Values from experiment

Q: What bulk plasmon energy has been measured for Na (approximate, spacing of loss peaks)?
A: 6 eV.

Task: give the experimental result for NiTi (Pm-3m, B2, matrix around Ni4Ti3 precipitates, slightly Ni-rich alloy).
Answer: bulk plasmon energy 18.9 eV

Q: What bulk plasmon energy has been measured for ZrH1.6?
A: 18.1 eV.

Task: give the experimental result for Ag (second loss peak, free-electron-like plasmon shifted by interband transitions).
Answer: bulk plasmon energy 7.5 eV

Q: What bulk plasmon energy has been measured for Si (volume loss at small q)?
A: 16.9 eV.

Task: give the experimental result for Mg (pure-metal intercept of linear composition fit).
Answer: bulk plasmon energy 10.61 eV

Task: give the experimental result for Tl (optical, agrees with energy-loss value).
Answer: bulk plasmon energy 10.25 eV

Q: What bulk plasmon energy has been measured for Li (film, from optically derived loss function Im(1/epsilon))?
A: 7.1 eV.